Reported measurements

By experiment, one obtains for Tb (elastic) a Debye temperature of 173 K.